Reported measurements

formula & method & Néel temperature [K] \\
\hline
GdBi (Fm-3m, NaCl type) & experiment & 28 \\
Sm (upper of two magnetic transitions) & experiment & 105 \\
LiErF4 (I41/a, scheelite) & experiment & 0.381 \\
ErFeO3 (ordering of Er sublattice, not Fe) & experiment & 4.4 \\
USb2 (P4/nmm, Cu2Sb type, heat capacity maximum) & experiment & 202.5 \\
Sm (nine-layer ABCBCACAB stacking, approximate, ordering of hexagonal-site moments, 154Sm isotope) & experiment & 100 \\
TlFe2Se2 & experiment & 450 \\
Dy (helimagnetic to paramagnetic transition) & experiment & 180 \\
NdSe (Fm-3m, NaCl type) & experiment & 10.6 \\
UCo2Ge2 (I4/mmm, LT, ThCr2Si2 type) & experiment & 174 \\
Nd2BaNiO5 & experiment & 49 \\
La2CuO4 (oxygen-poor phase in phase-separated oxygen-loaded La2CuO4+d) & experiment & 255 \\
Sr0.5Ba0.5MnO3 (ceramic) & experiment & 200 \\
TbO2 & experiment & 3 \\
MnCO3 & experiment & 31.6 \\
NiPS3 & experiment & 155 \\
FeOOH (Pnma, goethite, natural fibrous sample with minor Al and Si) & experiment & 375 \\
ErBa2Cu3O7 (polycrystal, rare-earth moment ordering, oxygen content 7-delta) & experiment & 0.6 \\
CuNb2O6 (orthorhombic) & experiment & 7.3 \\
Gd3Co & experiment & 127 \\
Cr0.968V0.032 & experiment & 52 \\
GdBi & experiment & 28 \\
Mn0.9911Ru0.0089 (polycrystal, α-Mn) & experiment & 111 \\
CaFe0.8Mg0.2Si2O6 (hedenbergite, natural Mg-substituted sample) & experiment & 35 \\